Reported measurements

ZnS (F-43m, polycrystal, zincblende, CVD multispectral grade, 208 to 473 K) | measured | linear thermal expansion coefficient 6.5 10⁻⁶/K
Nb0.911U0.089 (well-annealed alloy, 80Nb-20U by weight, provisional values, 900 K) | measured | linear thermal expansion coefficient 9.2 10⁻⁶/K
Ti (P63/mmc, α, mean from 293 K, 293 to 473 K) | measured | linear thermal expansion coefficient 9.4 10⁻⁶/K
BeAl2O4 (chrysoberyl, along c) | measured | linear thermal expansion coefficient 5 10⁻⁶/K
CaTiO3 (orthorhombic perovskite, average over directions, 293 K) | measured | linear thermal expansion coefficient 11 10⁻⁶/K
CsAlSiO4 (powder, ABW framework type zeolite, orthorhombic, along c, 293 to 1273 K) | measured | linear thermal expansion coefficient 47.46 10⁻⁶/K
UN (298 K) | measured | linear thermal expansion coefficient 7.5 10⁻⁶/K
ThO2 (mean, within about 25-1000 C) | measured | linear thermal expansion coefficient 9.4 10⁻⁶/K
YbB12 (573 to 1273 K) | measured | linear thermal expansion coefficient 5.8 10⁻⁶/K
HfMg(WO4)3 (orthorhombic, approximate mean linear, 298 to 1073 K) | measured | linear thermal expansion coefficient -2 10⁻⁶/K
Gd3Ga5O12 (Ia-3d, garnet, 298 K) | measured | linear thermal expansion coefficient 7.5 10⁻⁶/K
Pb (400 K) | measured | linear thermal expansion coefficient 29.8 10⁻⁶/K
Al2O3(H2O)3 (α, along perpendicular to (001), 298 to 373 K) | measured | linear thermal expansion coefficient 15.4 10⁻⁶/K
LaCoO3 (oxygen content 3-delta, 298 to 1100 K) | measured | linear thermal expansion coefficient 22.3 10⁻⁶/K
CsAlSi2O6 (pollucite, natural, sintered) | measured | linear thermal expansion coefficient 2.4 10⁻⁶/K
Si3N4 (hexagonal, in the basal plane, 373 to 473 K) | measured | linear thermal expansion coefficient 1.3 10⁻⁶/K
SiC (297 to 1633 K) | measured | linear thermal expansion coefficient 4.9 10⁻⁶/K
Nb2C | measured | linear thermal expansion coefficient 8.7 10⁻⁶/K
SrCu3Fe3.5Mn0.5O12 (cubic perovskite, near room temperature) | measured | linear thermal expansion coefficient -6.4 10⁻⁶/K
Mg (P63/mmc, HCP, 298 K) | measured | linear thermal expansion coefficient 25.4 10⁻⁶/K
MgTiO3 (ceramic, commercial dielectric ceramic grade, 313 to 673 K) | measured | linear thermal expansion coefficient 9.2 10⁻⁶/K
CaAl12O19 | measured | linear thermal expansion coefficient 8 10⁻⁶/K
Al2O3 (R-3c, sapphire, in the basal plane, 300 K) | measured | linear thermal expansion coefficient 4.4 10⁻⁶/K
Al2O3 (ceramic, translucent alumina, 293 to 773 K) | measured | linear thermal expansion coefficient 7.6 10⁻⁶/K